compound	elastic constant C44 (measured) [GPa]
GaSb	43.2
LiNbO3 (trigonal, 298 K)	60
AlSb (300 K)	41.6
Ti0.9302Cr0.0698 (Im-3m, bcc, 300 K)	41
Mg	16.8
Pd (fcc, 0 K)	71.2
Al2SiO4F2 (topaz, 298 K)	108
Er (P63/mmc, hcp, 300 K)	27.53
ZnO (P63mc, wurtzite)	45
Ni2SiO4 (Fd-3m, spinel, 298 K)	106
Zr (hexagonal, 298 K)	32.1
Hg5In2Te8 (77 K)	20.8
CsBr (300 K)	7.47
As (R-3m, α-As)	22.6
Sn (I41/amd, β-Sn (white), 300 K)	22.03
Fe0.940Si0.060 (cubic, adiabatic, 298 K)	121.5
Rb (Im-3m, bcc, extrapolated to 4.2 K from 78-170 K data, 4.2 K)	2.21
KCl (1023 K)	5.07
RbBr (80 K)	4.05
Cu (Fm-3m, fcc, 298 K)	75.8
Cd (hexagonal, 298 K)	20.4
KCl (Fm-3m, NaCl type, 298 K)	6.3
La3Ga5SiO14 (langasite)	53.5
NdB6 (200 K)	59